Values from experiment

As measured, YBa2Cu3O6.1 (Cu(2) site order, approximate) is found to have a Néel temperature of 410 K.
Rb2FeF4 was studied experimentally, and its Néel temperature equals 56.8 K.
As measured, HoCu2Si2 (I4/mmm, ThCr2Si2 type) is found to have a Néel temperature of 6.8 K.
La1.725Sr0.275NiO4 (spin ordering of charge-stripe phase, oxygen excess about 0.02) was studied experimentally, and its Néel temperature equals 140 K.
As measured, Sm2ZrS5 (powder) is found to have a Néel temperature of 4.5 K.
As measured, NdVO3 (Pnma) is found to have a Néel temperature of 132 K.
As measured, Ca3Mn2Ge3O12 (tetragonal garnet) is found to have a Néel temperature of 13.5 K.
TbMnO3 (onset of incommensurate spin density wave order) was studied experimentally, and its Néel temperature equals 41 K.
As measured, Co3O4 (normal spinel, bulk) is found to have a Néel temperature of 30 K.
As measured, Gd2Zn17 is found to have a Néel temperature of 10 K.
As measured, CeCo(In0.9Cd0.1)5 (approximate) is found to have a Néel temperature of 3 K.
As measured, CeCu2Ge2 (I4/mmm, ThCr2Si2 type) is found to have a Néel temperature of 4.1 K.